Laboratory data

Experiments find that InP (ZnS structure) has a static permittivity of 13.